Laboratory data

[experimental] GdFeO3 (Fe sublattice ordering): Néel temperature = 663 K
[experimental] FeTe: Néel temperature = 70 K